Experimental results

Measurements on Fe5Mn5Si2C2 (Mn5SiC type) yield a unit cell of a = 10.108 Å, b = 7.998 Å, c = 7.546 Å. By experiment, one obtains for Ga (orthorhombic, 298 K) a unit cell of a = 4.511 Å, b = 4.517 Å, c = 7.645 Å. By experiment, one obtains for Cd3P2 (D5_9) a unit cell of a = 8.77 Å, c = 12.3 Å. By experiment, one obtains for U0.12Pu0.88Sn3 a unit cell of a = 4.629 Å. Measurements on Bi5Ti3FeO15 (Aurivillius, orthorhombic) yield a unit cell of a = 5.468 Å, b = 5.44 Å, c = 41.247 Å. By experiment, one obtains for PrFeSi (P4/nmm, PbFCl type) a unit cell of a = 4.072 Å, c = 6.927 Å. Measurements on Na2Ca2Si9Al6O30(H2O)8 (mesolite) yield a unit cell of a = 56.7 Å, b = 6.54 Å, c = 18.44 Å. By experiment, one obtains for Ge2Sb2Te5 (Fm-3m, NaCl-type) a unit cell of a = 6.001 Å. By experiment, one obtains for Na2Al2Ge6O16 (I4/m, hollandite type, high-pressure phase) a unit cell of a = 9.648 Å, c = 2.856 Å. Measurements on Mo2C (α, orthorhombic) yield a unit cell of b = 6.034 Å. By experiment, one obtains for BaZnO2 (P3121, hexagonal, distorted low-quartz type) a unit cell of c = 6.734 Å. Measurements on LaSI (orthorhombic) yield a unit cell of a = 7.38 Å, b = 14.57 Å, c = 7.1 Å. Measurements on Ti0.6Rh0.4 (Pm-3m, CsCl type) yield a unit cell of a = 3.121 Å. Measurements on NaFeF3 (orthorhombic) yield a unit cell of a = 5.495 Å, b = 5.672 Å, c = 7.89 Å. By experiment, one obtains for NaFeF3 (GdFeO3 type) a unit cell of a = 5.495 Å, b = 5.672 Å, c = 7.89 Å. By experiment, one obtains for Pb(OH)Cl (laurionite) a unit cell of a = 7.11 Å, b = 9.72 Å, c = 4.06 Å.